Experimental results

compound	linear thermal expansion coefficient (experimental) [10⁻⁶/K]
FeO (wustite, 296 K)	12
C (Fd-3m, film, diamond, CVD diamond, 300 K)	1
ZnSe (300 K)	7.2
Si (approximate value)	2.5
Y2.24Gd0.76Fe5O12 (polycrystal, garnet, 298 K)	8
Ca5(PO4)3F (apatite, along a, 298 to 1100 K)	11
U (polycrystal, orthorhombic, 100 K)	10
Cu (high purity, 293 to 373 K)	17
Sn (along c, 287 to 298 K)	32
GeO2 (amorphous, fused GeO2)	7.6
Ta (mean coefficient, 2778 K)	8.1
ZrMo2O8 (cubic γ, 2 to 200 K)	-6.9
ZrO2 (α)	7
ZrW2O8 (powder, α, sol-gel, mean across alpha-beta transition, 298 to 773 K)	-6.1
RuO2 (along a)	6.9
Pt (Fm-3m, fcc, 100 K)	6.8
Be2C	7.4
Cd (P63/mmc, hcp, average over directions)	31
Gd2O3 (ceramic, melt-solidified, 18.4% porosity, 293 to 1073 K)	8.4
TaC0.91 (298 to 1273 K)	6.8
Al2O3 (ceramic, commercial sintered ceramic)	8.5
InSb (zincblende, 300 K)	4.9
HfO2 (monoclinic, 99.1% purity, 0.8% ZrO2, along c, 1073 to 1473 K)	13
Ti (foil, 293 K)	8.6
AlN (298 to 1273 K)	5.5
CuAu (ordered, face-centred tetragonal, 600 K)	20
Fe2O3 (hematite, along c, 298 K)	9.3
Y (along c, 100 K)	14
SiC (β (cubic), 1473 K)	5.4
CaSiO3 (α, 298 to 973 K)	11
Ga (solid, below melting point)	18
AgGaS2 (along c)	-19